When Al (typical commercial-purity value) is measured, the linear thermal expansion coefficient is 23.6 10⁻⁶/K. When Lu (along c, 147.8 K) is measured, the linear thermal expansion coefficient is 17.79 10⁻⁶/K. When Al2O3 (1173 K) is measured, the linear thermal expansion coefficient is 9.2 10⁻⁶/K. Researchers measured NH4H2PO4 (KDP type, mean over the temperature range investigated, along c) and found that its linear thermal expansion coefficient is 1.9 10⁻⁶/K. When CaZrO3 (ceramic, mean coefficient up to the stated temperature, 773 K) is measured, the linear thermal expansion coefficient is 8.4 10⁻⁶/K. When LiGaO2 (orthorhombic, along [100]) is measured, the linear thermal expansion coefficient is 1.7 10⁻⁶/K. Researchers measured Cu (273 to 1173 K) and found that its linear thermal expansion coefficient is 19.8 10⁻⁶/K. When Zr2Si (approximate, read from graph, 473 to 1273 K) is measured, the linear thermal expansion coefficient is 7 10⁻⁶/K.